Values from experiment

Researchers measured Pd0.61Cu0.39 (fcc, disordered solid solution, composition approximate) and found that its resistivity is 47 μΩ cm.